Reported measurements

As measured, MgNB9 (trigonal, X-ray density from lattice parameters) is found to have a density of 2.57 g/cm³.
Ti (β, high-temperature phase, measurement temperature unclear) was studied experimentally, and its density equals 4.32 g/cm³.
Zn3Pb2Te2P2O14 (monoclinic) was studied experimentally, and its density equals 6.003 g/cm³.
As measured, Se (amorphous, red amorphous) is found to have a density of 4.3 g/cm³.